Experimental results

Experiment gives C (Fd-3m, diamond, 400 K) a thermal conductivity of 1540 W/(m K).

Experiment gives SiC (ceramic) a thermal conductivity of 340 W/(m K).

Experiment gives Ni3Al (Pm-3m, L1_2) a thermal conductivity of 28.85 W/(m K).

Experiment gives Bi1.8Sb0.2Te2.7Se0.3 (298 K) a thermal conductivity of 1.4 W/(m K).